Values from experiment

- Al2O3 (R-3c, at 589 nm, corundum, sapphire gemstone): birefringence (measured) 0.008
- K2Zn(SeO4)2(H2O)6 (at 589 nm, monoclinic Tutton's salt): birefringence (measured) 0.0214
- MgSO4(H2O) (at 589 nm, kieserite): birefringence (measured) 0.064
- CsLiBe2Al2Si6O18 (pezzotaite): birefringence (measured) 0.007